When HgWO4 is measured, the monoclinic angle β is 113.2 °.